Some typical values of the band gap are 1.1 eV for MoSe2, 0 eV for ScMo6S8, 3.22 eV for ZnMoO4, 0 eV for MoBe12, 4.5 eV for NaAl(MoO4)2 and 0 eV for Mo6Se8.